Te (α, 288 to 298 K) by measurement -> density 6.24 g/cm³
Pt (platinum, cubic) by measurement -> density 21.5 g/cm³
P (δ (orthorhombic)) by measurement -> density 2.69 g/cm³
GeSnS3 (monoclinic, calculated from X-ray cell) by measurement -> density 3.879 g/cm³
Ba0.99Eu0.01Al3Si4N9 (orthorhombic, calculated from lattice parameters) by measurement -> density 3.831 g/cm³
GdFeO3 (perovskite, from unit-cell volume) by measurement -> density 7.531 g/cm³
Nb (polycrystal, recrystallized) by measurement -> density 8.57 g/cm³
Ru (P63/mmc, hcp, 298 K) by measurement -> density 12.4 g/cm³
MgGa2O4 (Fd-3m, inverse spinel) by measurement -> density 5.33 g/cm³
ZrSiO4 (tetragonal) by measurement -> density 4.6 g/cm³
SiO2 (quartz, from specific gravity of mineral) by measurement -> density 2.65 g/cm³
FeCl3 (molysite, specific gravity of mineral) by measurement -> density 2.9 g/cm³
MgF2 (Irtran-1) by measurement -> density 3.18 g/cm³
SiO2 (α) by measurement -> density 2.6 g/cm³
EuBa2ZrO5.5 (Fm-3m) by measurement -> density 6.76 g/cm³
H6K3Al5(PO4)8(H2O)18 (taranakite, measured specific gravity) by measurement -> density 2.15 g/cm³